Measured properties

In the laboratory, Be3Al2Si6O18 (at 589 nm, beryl, mean index, golden variety) shows a refractive index of 1.57.
According to lab measurements, MgF2 (typical value) has a refractive index of 1.34.
According to lab measurements, Na3AsS4(H2O)8 (single listed value) has a refractive index of 1.6802.
According to lab measurements, Al(OH)3 (at 589 nm, I, least principal value) has a refractive index of 1.566.
In the laboratory, H8V6O16 (C2/m, at 589 nm, doloresite, mean index of biaxial mineral) shows a refractive index of 1.9.
According to lab measurements, NaI (at 410 nm, Tl-activated, 300 K) has a refractive index of 1.85.
In the laboratory, Si (at 590 nm, 300 K) shows a refractive index of 3.958.
According to lab measurements, KNbO3 (at 514.5 nm, orthorhombic, along a, 298 K) has a refractive index of 2.3329.
According to lab measurements, As2S3 (amorphous, at 2000 nm) has a refractive index of 2.4.
According to lab measurements, Na8SO4Si6Al6O24 (at 589 nm) has a refractive index of 1.494.
In the laboratory, Ba2Si3O8 (at 589 nm, greatest principal value) shows a refractive index of 1.645.
In the laboratory, PbF2 (film, mid-infrared coating material) shows a refractive index of 1.63.
According to lab measurements, Cs2SeO4 (at 671 nm, least principal value) has a refractive index of 1.595.
In the laboratory, Ca5(PO4)3F (at 447 nm, fluorapatite, natural crystal, along c) shows a refractive index of 1.6462.
In the laboratory, GeO2 (P3121, at 589 nm, trigonal, in the basal plane) shows a refractive index of 1.695.
In the laboratory, SiO2 (amorphous, film, thermally grown at 1000 C) shows a refractive index of 1.46.
In the laboratory, Al(OH)3 (P21/c, at 589 nm, gibbsite, middle principal value) shows a refractive index of 1.567.
In the laboratory, Ge (film, at 632.8 nm, evaporated) shows a refractive index of 5.45.
According to lab measurements, MgO (film, at 550 nm, substrate at 300 C) has a refractive index of 1.74.
In the laboratory, YPO4 (at 589 nm, xenotime, in the basal plane) shows a refractive index of 1.721.
In the laboratory, YAlO3 (Pnma, at 1079.6 nm, orthorhombic, greatest principal value) shows a refractive index of 1.952.
According to lab measurements, Cu20Pb21Cl42(OH)40 (I4/mmm, at 589 nm, cumengeite, in the basal plane) has a refractive index of 2.026.
According to lab measurements, NaCl (at 2500 nm) has a refractive index of 1.5.
In the laboratory, Nd2(MoO4)3 (at 589 nm, along c) shows a refractive index of 2.0218.